Experimental results

formula & method & unit cell \\
\hline
AuV3 (Pm-3n, A15) & experiment & a = 4.88 Å \\
NaMg3Al6B3Si6O27(OH)4 (dravite (tourmaline type)) & experiment & a = 15.942 Å, c = 7.224 Å \\
WSe2 (hexagonal) & experiment & a = 3.29 Å, c = 12.95 Å \\
FeAsS (arsenopyrite, natural crystal, slightly As-rich) & experiment & c = 5.759 Å \\
MgO & experiment & a = 4.21 Å \\
Nb44Cr30Al12C14 (Fd-3m, eta (filled Ti2Ni type)) & experiment & a = 11.66 Å \\
Fe2TiO5 (pseudobrookite) & experiment & a = 9.79 Å, b = 9.93 Å, c = 3.725 Å \\
PbLa2Se4 (I-43d, Th3P4 type) & experiment & a = 9.066 Å \\
Tl1.1Ba1.88Ca1.90Cu3O9 (P4/mmm) & experiment & a = 3.853 Å, c = 15.913 Å \\
Na2Ga2GeS6 (orthorhombic) & experiment & c = 7.239 Å \\
Cr2B (I4/mcm, CuAl2 type) & experiment & a = 5.18 Å, c = 4.316 Å \\
K5Bi(MoO4)4 (P-3m1) & experiment & a = 6.019 Å, c = 41.761 Å \\